According to lab measurements, NaAlSi3O8 (albite, for Li, 473 to 1073 K) has an activation energy of diffusion of 146 kJ/mol.
In the laboratory, Cu (for In, 602 to 1351 K) shows an activation energy of diffusion of 178 kJ/mol.